Reported measurements

| compound | piezoelectric coefficient d36 [pC/N], experimental |
|---|---|
| CsH2AsO4 (tetragonal) | 123 |
| NH4H2PO4 (293 K) | -46 |
| KH2PO4 (paraelectric, 293 K) | 23.2 |
| KH2PO4 (300 K) | 21.7 |
| KH2PO4 (tetragonal -42m) | 21 |
| KH2AsO4 (tetragonal) | 19.1 |
| HIO3 (sign undetermined) | 23.5 |
| Li2SO4(H2O) (monoclinic) | -4.2 |
| NH4H2PO4 (z-cut, face shear mode) | 48 |
| NH4H2PO4 (Z cut 0 deg, face shear) | 48 |
| ZnSO4(H2O)7 | -3.1 |
| NH4H2PO4 (298 K) | -48.37 |